Laboratory data

compound, source, resistivity [μΩ cm]
"Sc (hcp, 298 K)", experimental, 52
"Fe (ideal, residual resistivity subtracted, 273 K)", experimental, 8.7
W (1023 K), experimental, 26
Au5Al2 (orthorhombic), experimental, 26
"LiC6 (conductivity, stage 1 intercalated graphite, along a, 298 K)", experimental, 10
"Dy (polycrystal, 78.2 K)", experimental, 26
Fe0.512Ni0.488 (400 K), experimental, 44
"Ag (polycrystal, 900 K)", experimental, 5.6
Nb0.975Re0.025, experimental, 18
"Ca (electrical conductivity, 298 K)", experimental, 3.2
"Pb (conductivity, cold pressed, 273 K)", experimental, 20
NiSi (298 K), experimental, 10
NbC0.85, experimental, 51
U (298 K), experimental, 30
"Pb (ideally pure, 150 K)", experimental, 10
W (293 K), experimental, 5.8
"V2O3 (corundum, metallic phase, printed as conductivity, 300 K)", experimental, 400
"Ni0.488Fe0.512 (nominal 50% Ni by weight, hydrogen annealed)", experimental, 40
"LaO0.8F0.2FeAs (approximate, 298 K)", experimental, 1500
"Mn (I-43m, α, 293 K)", experimental, 160
"ZrB2 (P6/mmm, ceramic, >95% dense, 298 K)", experimental, 9.2
"Lu (ideal, residual resistivity subtracted, 273 K)", experimental, 49
"Ru (P63/mmc, hcp, 298 K)", experimental, 7.4
"Ti (P63/mmc, polycrystal, hcp, 273 K)", experimental, 43